Values from experiment

compound & method & cohesive energy [eV per atom] \\
\hline
Ba (sublimation enthalpy) & experiment & 1.8 \\
TlBr (Pm-3m, CsCl type) & experiment & 2.4 \\